Experimental results

| compound | thermal conductivity [W/(m K)], measured |
|---|---|
| Sc (200 K) | 15 |
| Ta2AlC (1300 K) | 26 |